Reported measurements

When Be (for Co, 1253 to 1493 K) is measured, the activation energy of diffusion is 287 kJ/mol.